Reported measurements

Ti was studied experimentally, and its volume thermal expansion coefficient equals 26 10⁻⁶/K.

As measured, K2CO3 (mean over range, 90 to 195 K) is found to have a volume thermal expansion coefficient of 90 10⁻⁶/K.

As measured, CsI is found to have a volume thermal expansion coefficient of 138 10⁻⁶/K.

As measured, Mg0.9Fe0.1SiO3 (perovskite, 100 to 250 K) is found to have a volume thermal expansion coefficient of 15.5 10⁻⁶/K.

As measured, Al4.78Si1.22O9.61 (Pbam, mullite, 573 to 1273 K) is found to have a volume thermal expansion coefficient of 17.6 10⁻⁶/K.

As measured, MgO (Fm-3m, rock salt, 300 K) is found to have a volume thermal expansion coefficient of 31.5 10⁻⁶/K.

Hg (solid, 100 K) was studied experimentally, and its volume thermal expansion coefficient equals 111 10⁻⁶/K.

As measured, K (298 K) is found to have a volume thermal expansion coefficient of 246 10⁻⁶/K.